Measured properties

In the laboratory, Ca10(PO4)6(OH)2 (monoclinic) shows a unit cell of a = 9.421 Å.
According to lab measurements, ZnSe (P63mc, wurtzite, 300 K) has a unit cell of a = 4 Å, c = 6.54 Å.
In the laboratory, Np (α (orthorhombic)) shows a unit cell of a = 6.663 Å, b = 4.723 Å, c = 4.887 Å.
In the laboratory, LuB2 (P6/mmm, AlB2 type) shows a unit cell of a = 3.244 Å.
According to lab measurements, CuBr (P63mc, β, wurtzite, 703 K) has a unit cell of a = 4.04 Å, c = 6.58 Å.
According to lab measurements, ZnAl2S4 (P63mc, B4 wurtzite, high-temperature form, above about 1000 C) has a unit cell of a = 3.76 Å, c = 6.13 Å.
In the laboratory, NiSi2 (Fm-3m, fluorite) shows a unit cell of a = 5.395 Å.
In the laboratory, Mg24Y5 shows a unit cell of a = 11.257 Å.
According to lab measurements, Al2SiO5 (sillimanite) has a unit cell of a = 7.484 Å, b = 7.673 Å, c = 5.771 Å.
In the laboratory, LaN (Fm-3m, NaCl type) shows a unit cell of a = 5.3 Å.
In the laboratory, (Cr0.416W0.534Co0.010Ni0.040)5B3 (I4/mcm, M5B3, tetragonal, precipitate in superalloy, typical composition) shows a unit cell of a = 5.63 Å, c = 10.7 Å.
In the laboratory, BN (E-BN) shows a unit cell of a = 11.14 Å, b = 8.06 Å, c = 7.4 Å.
According to lab measurements, B10H14 (monoclinic) has a unit cell of a = 12.7 Å, b = 5.68 Å, c = 12.7 Å.
In the laboratory, CuMnGaO4 (Fd-3m, spinel) shows a unit cell of a = 8.363 Å.
According to lab measurements, Sr(Ca0.33Nb0.67)O3 (hexagonal ordered Ba(Sr0.33Ta0.67)O3 type) has a unit cell of a = 5.76 Å, c = 7.16 Å.
According to lab measurements, Ta4.5Si (P63/mmc, hexagonal) has a unit cell of a = 6.105 Å, c = 4.918 Å.
According to lab measurements, Er2Fe12.7Ga4.3 (R-3m, Th2Zn17 type) has a unit cell of a = 8.583 Å, c = 12.609 Å.
In the laboratory, Mn2As (powder, tetragonal, 298 K) shows a unit cell of a = 3.78 Å.
In the laboratory, Zn2P4O12 (Cu2P4O12 type cyclotetraphosphate) shows a unit cell of a = 11.78 Å, b = 8.302 Å, c = 9.927 Å.
According to lab measurements, RbNiF3 (hexagonal, 298 K) has a unit cell of a = 5.843 Å, c = 14.31 Å.
In the laboratory, Cs3C60 (bct) shows a unit cell of a = 12.06 Å, c = 11.43 Å.
According to lab measurements, GaOCl (AlOCl type) has a unit cell of a = 5.653 Å, b = 8.328 Å, c = 5.081 Å.
According to lab measurements, K0.48Na0.48Li0.04Nb0.775Ta0.225O3 (film, tetragonal perovskite, 280 nm film on Pt/Ti/SiO2/Si, (110) preferred orientation) has a unit cell of a = 3.944 Å, c = 3.955 Å.
According to lab measurements, Ba5SrNd2Fe4O15 (P63mc, Ba6Nd2Al4O15 type) has a unit cell of a = 11.73 Å, c = 7.015 Å.
In the laboratory, BaTa4O10(OH)2(H2O)2 (R-3m, powder, parabariomicrolite) shows a unit cell of a = 7.429 Å, c = 18.505 Å.
According to lab measurements, BeHPO4 (tetragonal) has a unit cell of a = 9.05 Å, c = 9.65 Å.
According to lab measurements, Na2S2O7 has a unit cell of a = 6.806 Å, b = 6.827 Å, c = 6.786 Å.
In the laboratory, ScAsO4 (I41/amd, zircon type) shows a unit cell of a = 6.72 Å, c = 6.112 Å.
In the laboratory, CeSn3 (powder, graphical extrapolation to 293 K, 293 K) shows a unit cell of a = 4.721 Å.
According to lab measurements, Ca2Al(OH)6Br has a unit cell of a = 5.73 Å, c = 7.1 Å.
According to lab measurements, Mn2Co3Ge (P63/mmc, λ1, MgZn2 type) has a unit cell of a = 4.803 Å, c = 7.739 Å.
In the laboratory, TiCo3 (cubic) shows a unit cell of a = 3.613 Å.